Measured properties

| formula | refractive index, experimental |
|---|---|
| Ca(BiO)2(CO3)2 (I4/mmm, at 589 nm, beyerite, in the basal plane) | 2.13 |
| BaTiO3 (P4mm, at 488 nm, tetragonal, along c, 291.65 K) | 2.4478 |
| MgAlBO4 (at 589 nm, sinhalite, golden-brown natural gem, lowest values found, middle principal value) | 1.697 |
| CaSO4(H2O)0.5 (at 589 nm, monoclinic) | 1.55 |
| Sc2Ge2O7 | 1.847 |
| MgCrO4(H2O)7 (at 589 nm, least principal value) | 1.5211 |
| CaSiO3 (at 589 nm, α, pseudowollastonite, least principal value) | 1.61 |
| Cu(UO2)2(AsO4)2(H2O)16 (at 589 nm, zeunerite, in the basal plane) | 1.602 |
| FeSO4(H2O)5 (at 589 nm, siderotil) | 1.525 |
| Au (film, at 450 nm, evaporated mirror coating) | 1.4 |
| Na6(SO4)2CO3 (Pmmn, at 589 nm, burkeite, least principal value) | 1.448 |
| SrF2 (at 5000 nm) | 1.413 |
| SrS2O6(H2O)4 (at 589 nm, in the basal plane) | 1.5297 |
| HgS (at 1320 nm, trigonal, in the basal plane) | 2.6792 |
| Be3Al2Si6O18 (at 589 nm, beryl, along c) | 1.59 |
| Al2O3 (at 589 nm, corundum, sapphire, greatest principal value) | 1.768 |
| Cu (film, at 600 nm, evaporated on glass, annealed or aged) | 0.17 |
| YF3 (film, at 300 nm) | 1.59 |
| Li2SO4(H2O) (at 667.8 nm, middle principal value, 298 K) | 1.4743 |
| ZnS (ceramic, at 3000 nm, hot pressed, 298 K) | 2.2558 |
| ZnAl2O4 (Fd-3m, at 589 nm, gahnite) | 1.82 |
| Ca2Mg5Si8O22(OH)2 (at 589 nm, tremolite, natural mineral, least principal value) | 1.5987 |
| CsCl | 1.61 |
| AlSb (F-43m, at 785 nm, zincblende) | 3.4 |